Measured properties

Researchers measured Ni (298 K) and found that its elastic constant C44 is 118 GPa.

When Li2SO4(H2O) (monoclinic, point group 2, constant electric field) is measured, the elastic constant C44 is 14 GPa.

When Fe0.943O (298 K) is measured, the elastic constant C44 is 46 GPa.

When Pb3MgNb2O9 (298 K) is measured, the elastic constant C44 is 77 GPa.

When Y (P63/mmc, hcp, 350 K) is measured, the elastic constant C44 is 24 GPa.

When Mg (hcp) is measured, the elastic constant C44 is 17 GPa.

Researchers measured Ta (bcc) and found that its elastic constant C44 is 87 GPa.

Researchers measured Na (Im-3m, bcc) and found that its elastic constant C44 is 4.2 GPa.

Researchers measured KF (298 K) and found that its elastic constant C44 is 13 GPa.

When Cs (280 K) is measured, the elastic constant C44 is 1.4 GPa.

When CaMoO4 (293 K) is measured, the elastic constant C44 is 37 GPa.

When Ni (low reliability, 80 K) is measured, the elastic constant C44 is 131 GPa.